Reported measurements

According to lab measurements, MgAl2(SO4)4(H2O)22 (at 589 nm, middle principal value) has a refractive index of 1.5.
According to lab measurements, Ge (film, at 2000 nm, 300 K) has a refractive index of 4.3.